| formula | superconducting temperature [K], experimental |
|---|---|
| Bi2Sr2CaCu2O8 (2:2:1:2) | 90 |
| Tl2Ba2Ca2Cu3O10 | 105 |
| Bi0.10In0.90 (α) | 5.05 |
| ThN | 3.3 |
| YBa2Cu3O7 (film, zero resistance, a-axis oriented CVD film) | 87 |
| Ru0.58W0.42 (P42/mnm, D8b) | 5.2 |
| YB6 (Pm-3m, CaB6 type) | 7.1 |
| Tl2Ca2Ba2Cu3O10 (2223, nominal composition, sample with fewest intergrowths, highest of varying samples) | 127 |
| NbN (Fm-3m, NaCl B1 type) | 17.2 |
| Be (amorphous, film) | 8 |
| Bi2Sr2CaCu2O8 (Bi-2212, approximate) | 85 |
| NbC0.829 | 1.05 |
| YBa2Cu3O7 (film, c-axis aligned laser-ablated film, as deposited) | 89.8 |
| Nb0.26U0.74 (cubic) | 1.85 |
| Tl2Ba2CaCu2O8 (reduced in argon at ~550 C) | 110 |
| TiC | 1.15 |
| PbSr2Ca2Cu3O9 (Pb-1223, highest reported, optimized doping, nominal oxygen content) | 122 |
| HoBa2Cu3O7 | 92 |
| DyBa2Cu4O8 (Dy124) | 75.5 |
| C1.35Nb0.1Y0.9 (I-43d, D5c) | 10.8 |
| TlSr2.4Er0.6Cu2O7 (P4/mmm, 1212, zero resistance) | 71 |
| RuSr1.5Ca0.5PbCu2O8 (Ru-1212 type, tetragonal, onset, nominal composition, calcined at 890 C in oxygen) | 30 |
| U (γ) | 1.8 |
| Tl2Ba2Ca2Cu3O10 (Tl-2223, nominal composition, samples often Tl-deficient) | 125 |
| Y0.5Pr0.5Ba2Cu3O7 (oxygen content 7-delta) | 39 |
| Pr2Ba4Cu7O15 (polycrystal, approximate onset; oxygen-deficient (delta unspecified), annealed in argon at 923 K) | 10 |
| Os (zero field) | 0.7 |
| HgBa2CaCu2O6 (approximate maximum value, annealed in O2) | 127 |
| Tl2Ba2Ca2Cu3O10 (Tl-2223) | 125 |
| TlBa2CaCu2O7 (1212) | 91 |
| V | 5.38 |
| VN (film, reactively sputtered film) | 6.8 |